What is the band gap of TaTe4? It has none, as it is a metal.

CuTe2I's band gap is around 1.2 eV.